Reported measurements

## Si (at 1e+06 nm, at 300 GHz, partly sample-dependent)
Experimental results
extinction coefficient: 0.004

## Cr3Si (film, at 399.9 nm, polycrystalline film)
Experimental results
extinction coefficient: 0.94

## Cu (at 124 nm)
Experimental results
extinction coefficient: 0.82

## Zn (at 630 nm, bulk metal)
Experimental results
extinction coefficient: 5.5

## C0.70H0.27 (amorphous, film, at 633 nm, hydrogenated amorphous carbon, PECVD above 500 C, low ion energy, sp2 rich; composition in atomic fractions, 3% unassigned)
Experimental results
extinction coefficient: 0.38

## Cu (film, at 1938 nm)
Experimental results
extinction coefficient: 13

## MoSe2 (monolayer, at 633 nm)
Experimental results
extinction coefficient: 1

## AuSbTe2 (Fm-3m, film, at 650 nm, rock salt)
Experimental results
extinction coefficient: 4.2

## Al (film, at 546 nm, evaporated)
Experimental results
extinction coefficient: 6

## InSb (at 1550 nm, 300 K)
Experimental results
extinction coefficient: 0.2

## Ag (at 1000 nm)
Experimental results
extinction coefficient: 6.8

## Ag (film, at 2000 nm, evaporated)
Experimental results
extinction coefficient: 14

## Ir (at 633 nm)
Experimental results
extinction coefficient: 4.6